{"formula": "NdCrO3 (orthorhombic perovskite, for Nd)", "source": "measured", "ordered moment [μB]": 1.3}
{"formula": "MnO (NaCl structure, for Mn)", "source": "measured", "ordered moment [μB]": 4.7}
{"formula": "Mn4N (perovskite type, Mn(f) site, antiparallel to Mn(e), for Mn)", "source": "measured", "ordered moment [μB]": 0.9}
{"formula": "Fe4N (Pm-3m, γ′, antiperovskite, Fe II face-centre site, for Fe)", "source": "measured", "ordered moment [μB]": 2}
{"formula": "URu2Si2 (body-centred tetragonal, for U)", "source": "measured", "ordered moment [μB]": 0.03}
{"formula": "MnPt3 (atomically ordered, for Pt)", "source": "measured", "ordered moment [μB]": 0.26}
{"formula": "FeCo (average Co moment, constant over bcc Fe-Co range, for Co)", "source": "measured", "ordered moment [μB]": 1.8}
{"formula": "ErCrO3 (orthorhombic perovskite, for Er)", "source": "measured", "ordered moment [μB]": 5.2}